Values from experiment

CoAs3 (Im-3, skutterudite, incongruent, peritectic temperature) by measurement -> melting point 960 °C
MgCl2(H2O)12 (congruent, under own vapour pressure) by measurement -> melting point -16 °C
XeF2 (tetragonal) by measurement -> melting point 129 °C
Ta2O5 (orthorhombic) by measurement -> melting point 1870 °C
Lu2O3 by measurement -> melting point 2490 °C
Si by measurement -> melting point 1420 °C
GaP (cubic) by measurement -> melting point 1460 °C
TiN (fcc, depends on nitrogen pressure) by measurement -> melting point 3050 °C
Zr6Si5 by measurement -> melting point 2250 °C
Cr2O3 (eskolaite) by measurement -> melting point 2260 °C
Li4Si (incongruent) by measurement -> melting point 635 °C
Pt0.442Rh0.558 by measurement -> melting point 1950 °C
PbCrO4 by measurement -> melting point 844 °C
Pt (Fm-3m, fcc) by measurement -> melting point 1760 °C
Nb3Ge (approximate, melts with decomposition) by measurement -> melting point 1970 °C
CeBr3 (P63/m) by measurement -> melting point 733 °C
SrTiO3 by measurement -> melting point 2050 °C
NdAlO3 (trigonal) by measurement -> melting point 2060 °C
K by measurement -> melting point 62 °C
Fe (δ, bcc) by measurement -> melting point 1540 °C
Pb4Gd2Te7 (incongruent) by measurement -> melting point 850 °C
Rb3ThF7 by measurement -> melting point 973 °C
Li2BeF4 (R-3, willemite type) by measurement -> melting point 470 °C
CuO (monoclinic) by measurement -> melting point 1200 °C
MoF6 by measurement -> melting point 17 °C
Mg2SiO4 (Pnma, forsterite, approximate) by measurement -> melting point 1900 °C
Au0.525Cd0.475 (Pm-3m, B2) by measurement -> melting point 625 °C
Na2CO3(H2O)10 by measurement -> melting point 34 °C
CaLa2S4 (cubic) by measurement -> melting point 1810 °C
Ba2NaNb5O15 (approximate) by measurement -> melting point 1500 °C
S (orthorhombic α) by measurement -> melting point 112 °C
TiAl (γ, incongruent) by measurement -> melting point 1460 °C